Measured properties

When SrFe12O19 (M-type hexagonal ferrite) is measured, the Curie temperature is 746 K.
When Co3B (Pnma, Fe3C type) is measured, the Curie temperature is 747 K.
When FeCoNiCr is measured, the Curie temperature is 104 K.
When MnIn0.3Cr1.7S4 (Fd-3m, spinel) is measured, the Curie temperature is 36 K.
Researchers measured Dy (P63/mmc, hcp, ferromagnetic to helical antiferromagnetic transition) and found that its Curie temperature is 85 K.
When ErRh4B4 (polycrystal, first-order transition from superconducting to normal ferromagnetic state, hysteretic) is measured, the Curie temperature is 0.93 K.
Researchers measured Fe1.5Cr(CN)6(H2O)7.5 (at 10 G) and found that its Curie temperature is 21 K.
Researchers measured Pr0.4Dy0.6Al2 (in 19 kOe field) and found that its Curie temperature is 62 K.
Researchers measured Gd0.8Ho0.2Co5 and found that its Curie temperature is 1010 K.
When EuO (doped with 3.4 at.% Gd) is measured, the Curie temperature is 135 K.
Researchers measured La(Fe0.9Si0.1)13B0.3 (Fm-3c, NaZn13 type) and found that its Curie temperature is 201 K.
When BaIr0.52Zn0.52Fe10.96O19 (M-type hexaferrite) is measured, the Curie temperature is 560 K.